Values from experiment

- Fe3O4 (at 589 nm, magnetite): reflectance (measured) 20 %
- Ag2HgS2 (P21/c, at 580 nm, imiterite, R1, lower of two polarised values): reflectance (measured) 29 %
- Pt (at 625 nm, native platinum mineral, mean of measurements): reflectance (measured) 67 %
- W (at 5000 nm): reflectance (measured) 95 %
- TiO2 (at 589 nm, rutile, maximum of anisotropic reflectance): reflectance (measured) 24 %
- AgCuS (Cmcm, at 580 nm, stromeyerite, R1, polished section): reflectance (measured) 27 %
- Bi7Te3 (R-3m, at 580 nm, hedleyite, R2 of anisotropic polished section, natural mineral): reflectance (measured) 67 %
- PdBi2 (froodite, natural mineral, in air): reflectance (measured) 50 %
- Pd14Ag2Te9 (I4/m, at 650 nm, lukkulaisvaaraite, R1, lower of two polarisations): reflectance (measured) 58 %
- TiO2 (P42/mnm, at 540 nm, rutile, maximum): reflectance (measured) 24 %
- Fe2O3 (at 700 nm, hematite, maximum): reflectance (measured) 26 %
- Ag (film, at 186 nm, evaporated): reflectance (measured) 18 %